NiPt (disordered, disordered, unirradiated and irradiated samples) | measured | Curie-Weiss temperature 88 K
FeCr2O4 (spinel) | measured | Curie-Weiss temperature -400 K
NiCl2 (fit above 220 K) | measured | Curie-Weiss temperature 94 K
CsMnI3 (Curie-Weiss fit above 190 K) | measured | Curie-Weiss temperature -165 K